Reported measurements

Experiments find that MgF2 (film, film value from other work) has a refractive index of 1.4.
Experiments find that Al(SO4)F(H2O)5 (Pbca, at 589 nm, khademite, middle principal value) has a refractive index of 1.46.
Experiment gives Ca3Fe2(SiO4)3 (at 589 nm, andradite, natural mineral) a refractive index of 1.895.
Experiments find that HgCl2 (at 589 nm, least principal value, 298 K) has a refractive index of 1.725.